Gap
- YbInCu₄: 0 eV
- YbAgCu₄: 0 eV
- YbCuAl: 0 eV
- YZn: 0 eV
- AuZn: 0 eV
- Zn₂SiO₄: 5.4 eV